Values from experiment

| composition | refractive index, experimental |
|---|---|
| SiO2 (amorphous, film, CO2-laser CVD at 350 C, 1.5 Torr silane) | 1.4 |
| Ca3SiO5 (at 589 nm, alite, monoclinic, middle principal value) | 1.7 |
| CdS (at 694 nm) | 2.4 |
| Pb5(AsO3)3Cl (at 687 nm, finnemanite, in the basal plane) | 2.3 |
| AlF(OH)2 (at 589 nm, least principal value) | 1.5 |
| SiO2 (at 589 nm, tridymite, anisotropic crystal) | 1.5 |
| NaCa3(UO2)(CO3)3(SO4)F(H2O)10 (at 589 nm, schroeckingerite, greatest principal value) | 1.5 |
| ZnO (pigment, average over directions, visible light) | 2 |
| CaTiO3 (Pnma, at 589 nm, perovskite, greatest principal value) | 2.3 |
| Ca11(SiO4)4O2S (I-4m2, at 589 nm, jasmundite, along c) | 1.7 |
| Al0.2Ga0.8As (at 870 nm) | 3.5 |
| Mn3Al2(SiO4)3 (at 589 nm, spessartite garnet, natural gem) | 1.8 |
| Na3HP2O6(H2O)9 (at 671 nm, middle principal value) | 1.5 |
| Mg6Cr2(CO3)(OH)16(H2O)4 (P63/mmc, at 589 nm, barbertonite, in the basal plane) | 1.6 |
| Nd0.1Y0.9Al3(BO3)4 (at 404.7 nm, along c) | 1.7 |
| Na0.349K0.012Ca0.639Al1.639Si2.361O8 (at 589 nm, labradorite, natural sample, formula from mol% Ab-An-Or, greatest principal value) | 1.6 |
| NH4B5O6(OH)4 (P21/c, at 589 nm, larderellite, least principal value) | 1.5 |
| Sr3In2(GeO4)3 (at 589 nm) | 1.9 |
| Rh (at 488 nm) | 1.9 |
| Ca2Al2FeSi3O12(OH) (P21/m, at 589 nm, epidote, middle principal value) | 1.8 |
| Sb5O7I (P21/c, 2MC (alpha), n2, second main vibration direction in the a-c plane) | 2.3 |
| RbF (at 589 nm) | 1.4 |
| Al2O3 (R-3c, sapphire, infrared ATR material) | 1.6 |
| KAlSi3O8 (at 589 nm, orthoclase, greatest principal value) | 1.5 |